In the laboratory, Cs3Sb (at 206 nm) shows an extinction coefficient of 1.16.